{"formula": "V (standard enthalpy of atomisation, 298 K)", "source": "measured", "cohesive energy [kJ/mol]": 514}
{"formula": "CaO (standard enthalpy of atomisation)", "source": "measured", "cohesive energy [kJ/mol]": 1062}
{"formula": "Al (bulk heat of sublimation)", "source": "measured", "cohesive energy [kJ/mol]": 330.9}
{"formula": "Sc (enthalpy of atomization to monatomic gas at 298 K, 298 K)", "source": "measured", "cohesive energy [kJ/mol]": 379.1}
{"formula": "Na (standard enthalpy of atomisation, not 0 K energy)", "source": "measured", "cohesive energy [kJ/mol]": 107.8}
{"formula": "Li (standard enthalpy of sublimation)", "source": "measured", "cohesive energy [kJ/mol]": 155.2}
{"formula": "Os (enthalpy of atomization)", "source": "measured", "cohesive energy [kJ/mol]": 782}
{"formula": "Mg (energy of sublimation)", "source": "measured", "cohesive energy [kJ/mol]": 150}
{"formula": "Cs (enthalpy of atomisation at 298.15 K, 298.15 K)", "source": "measured", "cohesive energy [kJ/mol]": 76.1}
{"formula": "Na (sublimation enthalpy at 25 C, 298 K)", "source": "measured", "cohesive energy [kJ/mol]": 108}
{"formula": "Cu (enthalpy of atomization at 298 K, 298 K)", "source": "measured", "cohesive energy [kJ/mol]": 339}
{"formula": "K (sublimation enthalpy at 298 K, 298 K)", "source": "measured", "cohesive energy [kJ/mol]": 90}
{"formula": "C (standard enthalpy of atomization at 298 K, 298 K)", "source": "measured", "cohesive energy [kJ/mol]": 716.68}
{"formula": "Sc (enthalpy of atomisation at 298.15 K, 298 K)", "source": "measured", "cohesive energy [kJ/mol]": 380.7}
{"formula": "P (sublimation enthalpy to atoms)", "source": "measured", "cohesive energy [kJ/mol]": 316.5}
{"formula": "Ru (atomisation enthalpy at 298 K, 298 K)", "source": "measured", "cohesive energy [kJ/mol]": 642.7}